Values from experiment

composition, source, melting point [K]
BeO, experimental, 2850
"Se (P3121, trigonal gray)", experimental, 494
MoO3, experimental, 1050
P (colourless), experimental, 317
FeB (orthorhombic), experimental, 1860
"NiLi(PO3)3 (long-chain polyphosphate, incongruent)", experimental, 1090
NaFeO2 (tetragonal), experimental, 1620
FeBr2 (cubic), experimental, 964
FeO, experimental, 1650
Na2O (gamma), experimental, 1400
AsH3, experimental, 157
WO2Cl2, experimental, 538
FeO (cubic), experimental, 1690
"Al2O3 (R-3c, sapphire, whiskers)", experimental, 2360
"AgInSe2 (I-42d, chalcopyrite)", experimental, 1060
"VN (cubic, unreliable, nitrogen loss on heating)", experimental, 2450